Measured properties

Measurements on NH4IBrCl yield a unit cell of a = 8.58 Å, b = 10.03 Å, c = 6.14 Å.
Measurements on EuB6 (cubic) yield a unit cell of a = 4.19 Å.
By experiment, one obtains for KAlSi3O8 (triclinic, C-centred cell, K-exchanged low albite (24 h, 860 C)) a unit cell of a = 8.584 Å, b = 12.971 Å, c = 7.223 Å.
Measurements on YBa2(Cu0.975Zn0.025)3O7 yield a unit cell of a = 3.82 Å, b = 3.89 Å, c = 11.673 Å.
By experiment, one obtains for NbSn2 (CuMg2 type) a unit cell of a = 5.645 Å, b = 9.858 Å, c = 19.121 Å.
By experiment, one obtains for LiNaCO3 (hexagonal) a unit cell of a = 8.24 Å, c = 3.28 Å.
Measurements on Li6Tb2O7 yield a unit cell of a = 10.563 Å, b = 6.135 Å, c = 5.466 Å.
By experiment, one obtains for Co3AlC0.59 (Pm-3m, perovskite) a unit cell of a = 3.7 Å.
Measurements on (Cr0.30Fe0.70)1.22Sb (P63/mmc, partially filled Ni2In type) yield a unit cell of a = 4.147 Å, c = 5.283 Å.
Measurements on O2 (α-O, below 23 K) yield a unit cell of a = 5.403 Å, b = 3.429 Å, c = 5.086 Å.
Measurements on V3Si (cubic, undeformed, 24.6 at% Si, 293 K) yield a unit cell of a = 4.726 Å.
Measurements on VO2 (P42/mnm, VO2 (R), rutile) yield a unit cell of a = 4.554 Å, c = 2.85 Å.